Reported measurements

- GaAs (n-type Si-doped substrate, band-gap emission peak, photoluminescence, 298 K): band gap (experimental) 1.43 eV
- AgInTe2 (thermal gap, 300 K): band gap (experimental) 0.95 eV
- PbSe (direct, 0 K): band gap (experimental) 0.15 eV
- BN (hexagonal, approximate value): band gap (experimental) 6.5 eV
- CdS (bulk value): band gap (experimental) 2.42 eV
- Fe2O3 (hematite, approximate): band gap (experimental) 2.0 eV
- Te (direct, 300 K): band gap (experimental) 0.32 eV
- Sr2IrO4 (Mott insulating gap, from local density of states, scanning tunnelling spectroscopy): band gap (experimental) 0.62 eV